formula, source, linear thermal expansion coefficient [10⁻⁶/K]
"Al2SiO5 (kyanite, along b, 298 to 1073 K)", measured, 6.6